ZnO (0 K) by measurement -> band gap 3.4 eV
AlN (film, sputtered film) by measurement -> band gap 6.2 eV
BaZnSnSe4 (orthorhombic) by measurement -> band gap 1.88 eV
CaO (direct, optical) by measurement -> band gap 6.9 eV